Reported measurements

Task: give the experimental result for Al2O3 (R-3c, sapphire, high purity, 77 K).
Answer: thermal conductivity 960 W/(m K)

Task: give the experimental result for SiC (ceramic, pressureless sintered, 3.12 g/cm3, 1273 K).
Answer: thermal conductivity 45 W/(m K)

Task: give the experimental result for S (amorphous, 100 K).
Answer: thermal conductivity 0.16 W/(m K)

Task: give the experimental result for NaCl (halite).
Answer: thermal conductivity 5.98 W/(m K)

Q: What thermal conductivity has been measured for SrCl2 (ceramic, 99% dense, hot pressed with 3 vol% TiO2, corrected for radiation and TiO2, 299.01 K)?
A: 2.2074 W/(m K).

Q: What thermal conductivity has been measured for Cu (room temperature or 0-100 C mean)?
A: 384 W/(m K).

Q: What thermal conductivity has been measured for Rb (high purity, 100 K)?
A: 61 W/(m K).

Task: give the experimental result for InSb.
Answer: thermal conductivity 15.5 W/(m K)

Task: give the experimental result for Cu (473 K).
Answer: thermal conductivity 390 W/(m K)

Q: What thermal conductivity has been measured for Al2O3 (ceramic)?
A: 18.5 W/(m K).

Task: give the experimental result for SiO2 (quartz, in the basal plane).
Answer: thermal conductivity 7.11 W/(m K)

Task: give the experimental result for Pd (1000 K).
Answer: thermal conductivity 94 W/(m K)

Q: What thermal conductivity has been measured for AlN (ceramic, 99.9% purity, zero open porosity)?
A: 90 W/(m K).

Q: What thermal conductivity has been measured for Tb (polycrystal, 80 K)?
A: 15 W/(m K).

Q: What thermal conductivity has been measured for Y2.7Yb0.3Al5O12 (garnet, 10 at% Yb-doped, approximate)?
A: 4.8 W/(m K).

Q: What thermal conductivity has been measured for (Mg0.48Fe0.52)2SiO4 (hortonolite, 298 K)?
A: 3.45 W/(m K).

Q: What thermal conductivity has been measured for Mg2SiO4 (1073 K)?
A: 1.68 W/(m K).

Task: give the experimental result for Pr (polycrystal, 1000 K).
Answer: thermal conductivity 22 W/(m K)

Q: What thermal conductivity has been measured for Al6Si2O13 (ceramic, mullite, bulk density 3.158 g/cm3)?
A: 5.2 W/(m K).

Task: give the experimental result for Pb (373 K).
Answer: thermal conductivity 32.9 W/(m K)

Q: What thermal conductivity has been measured for SiC (ceramic, α (6H with 4H and 15R), pressureless sintered with B and C additives, not fully dense, 873 K)?
A: 33.7 W/(m K).

Task: give the experimental result for C (graphite, pyrolytic graphite, perpendicular to layers, along c, 2000 K).
Answer: thermal conductivity 0.81 W/(m K)

Q: What thermal conductivity has been measured for Al2O3 (ceramic, 3-7% porosity, 1273 K)?
A: 5.86 W/(m K).

Task: give the experimental result for MgO (ceramic, 3-7% porosity, 373 K).
Answer: thermal conductivity 34 W/(m K)